Bandgap
- Cr2S3: 0.9 eV
- Al2S3: 4.1 eV
- BiSBr: 1.88 eV
- Li4CdSn2S7: 2.59 eV